## Al2O3 (film, plasma-enhanced ALD Al2O3, with GaN)
Measured results
size of the conduction band offset: 2.1 eV

## Ga0.7Al0.3As (with GaAs, Ga0.7Al0.3As's edge is higher)
Measured results
size of the conduction band offset: 0.26 eV

## HfO2 (approximate, before 650 C anneal, with Ge, HfO2's edge is higher)
Measured results
size of the conduction band offset: 2 eV

## Lu2O3 (film, oxide grown by ALD, with GaAs, Lu2O3's edge is higher)
Measured results
size of the conduction band offset: 2.1 eV

## Ga2O3 (C2/m, β, SiO2 by plasma-enhanced ALD, with SiO2, SiO2's edge is higher)
Measured results
size of the conduction band offset: 3.63 eV

## GaN (with Gd2O3)
Measured results
size of the conduction band offset: 1.6 eV

## GaAs (from valence offset and band gaps, with InAs)
Measured results
size of the conduction band offset: 0.9 eV

## Si (with HfO2, HfO2's edge is higher)
Measured results
size of the conduction band offset: 2 eV

## GaN ((0001) face, InN on GaN(0001), with InN)
Measured results
size of the conduction band offset: 1.68 eV

## Al2O3 (film, plasma-enhanced ALD film, with GaN, Al2O3's edge is higher)
Measured results
size of the conduction band offset: 1.3 eV

## SiO2 (thermal oxide on Si, with Si, SiO2's edge is higher)
Measured results
size of the conduction band offset: 3.2 eV

## In0.52Al0.48As (type II, low temperature, near 0 K, with InP, In0.52Al0.48As's edge is higher)
Measured results
size of the conduction band offset: 0.252 eV

## Al2O3 (film, ALD Al2O3, type I, error 0.6 eV, with Ga2O3, Al2O3's edge is higher)
Measured results
size of the conduction band offset: 2.23 eV

## (HfO2)0.282(Al2O3)0.718 (film on (-201) Ga2O3, with Ga2O3, (HfO2)0.282(Al2O3)0.718's edge is higher)
Measured results
size of the conduction band offset: 1.49 eV

## LiNbO3 (film, LiNbO3 film on Si, from inflection voltage extrapolated to 0 K, with Si)
Measured results
size of the conduction band offset: 0.16 eV

## GdScO3 (film, with Si, GdScO3's edge is higher)
Measured results
size of the conduction band offset: 2 eV

## In0.53Ga0.47As (film, quantum wells, As-terminated interfaces, type I, with AlAs0.56Sb0.44, AlAs0.56Sb0.44's edge is higher)
Measured results
size of the conduction band offset: 1.6 eV

## ZnSe ((100) face, crystalline ZnSe on GaAs(100), with GaAs, ZnSe's edge is higher)
Measured results
size of the conduction band offset: 0.05 eV

## InP (p-InP on N-CdS, with CdS)
Measured results
size of the conduction band offset: 0.56 eV

## ZnO (with AlN)
Measured results
size of the conduction band offset: 3.29 eV

## Ga2O3 (polycrystalline In2O3 by ALD, with In2O3)
Measured results
size of the conduction band offset: 0.35 eV

## Si (amorphous, film, a-Si/a-Ge, from optical gaps and measured zero valence offset, with Ge, Si's edge is higher)
Measured results
size of the conduction band offset: 0.5 eV

## CuInSe2 ((001) face, CdS on decapped CuInSe2(001), with CdS)
Measured results
size of the conduction band offset: 0.31 eV

## SiO2 (amorphous, film, (100) face, ultraclean thermal oxide on Si(100), with Si)
Measured results
size of the conduction band offset: 3.5 eV

## CdSe (F-43m, film, zincblende, type II alignment, with ZnTe)
Measured results
size of the conduction band offset: 1.22 eV

## SiO2 (amorphous, film, with (Al0.14Ga0.86)2O3, SiO2's edge is higher)
Measured results
size of the conduction band offset: 2.1 eV

## CdS (film, electrodeposited SnS; from valence offset and gaps, with SnS, SnS's edge is higher)
Measured results
size of the conduction band offset: 0.24 eV

## In0.48Ga0.52P (film, disordered InGaP, (100) MOCVD interface altered by 2.5 min AsH3 cover, with GaAs, In0.48Ga0.52P's edge is higher)
Measured results
size of the conduction band offset: 0.05 eV

## Ga0.51In0.49P (film, n-type single quantum well, MOCVD at 510 C, with GaAs, Ga0.51In0.49P's edge is higher)
Measured results
size of the conduction band offset: 0.198 eV

## Ga0.51In0.49P (ordered GaInP, with GaAs, 298 K)
Measured results
size of the conduction band offset: 0.03 eV

## SiO2 (amorphous, film, with Si, SiO2's edge is higher)
Measured results
size of the conduction band offset: 3.2 eV

## Al0.38Ga0.62As (with GaAs)
Measured results
size of the conduction band offset: 0.3 eV